Experiment gives Zn3V2TeO10 (monoclinic) a band gap of 3.0 eV.

Experiments find that AgInSe2 (direct, photoemission, 300 K) has a band gap of 1.3 eV.

Experiments find that CdS (film, approximate, window layer) has a band gap of 2.4 eV.

Experiment gives Cs3Bi2Br9 (undoped) a band gap of 2.6 eV.

Experiments find that InAs (n-type, 77 K) has a band gap of 0.4 eV.

Experiments find that AlAs (F-43m, zincblende) has a band gap of 2.2 eV.

Experiments find that Mg2Sn (Fm-3m, C1) has a band gap of 0.3 eV.

Experiment gives P (black phosphorus (phosphorene), transport gap, bulk-thickness flake, approximate, transistor transfer characteristics) a band gap of 0.3 eV.

Experiments find that GaSb (F-43m, zincblende, direct, bulk, optical absorption, 298 K) has a band gap of 0.7 eV.

Experiment gives InSb (direct, optical absorption, 5 K) a band gap of 0.2 eV.

Experiment gives Si3N4 (amorphous, film, 300 K) a band gap of 5.4 eV.

Experiments find that La2O2SO4 (monoclinic) has a band gap of 5.3 eV.

Experiments find that Ga0.84Bi1.8Fe0.36SbO7 (Fd-3m, pyrochlore) has a band gap of 2.1 eV.

Experiments find that GaN (300 K) has a band gap of 3.4 eV.

Experiments find that Cd0.9Zn0.1Te (nominal value for 10% Zn, semi-insulating, 298 K) has a band gap of 1.6 eV.

Experiment gives KBr (Fm-3m, rock salt, mostly low-temperature values) a band gap of 7.4 eV.

Experiments find that WO3 has a band gap of 2.6 eV.

Experiment gives Mg2Sn a band gap of 0.3 eV.

Experiments find that Gd2S3 has a band gap of 2.5 eV.

Experiment gives HgI2 (α (red, tetragonal)) a band gap of 2.1 eV.

Experiment gives C (Fd-3m, diamond, extrapolated to 0 K, Varshni fit, 0 K) a band gap of 5.5 eV.

Experiments find that CdTe (low temperature) has a band gap of 1.6 eV.

Experiments find that Ag2Mo3Te3O16 (C2) has a band gap of 2.9 eV.

Experiments find that CdS (film, electrodeposited layer, n-type) has a band gap of 2.4 eV.